Measurements on K (polycrystal, for Rb, 273 to 333 K) yield an activation energy of diffusion of 8.78 kcal/mol.